Measured properties

compound, source, elastic constant C26 [GPa]
"KY(WO4)2 (dielectric axes frame, X=Nm, Y=Ng, Z=Np)", lab-measured, -2.7